## InGaZn2O5 (amorphous, film, 1.4e+20 carriers per cm³, n-type, nominal target composition, film Zn content differs, Hall, 298 K)
Lab-measured results
electron mobility: 12.8 cm²/(V s)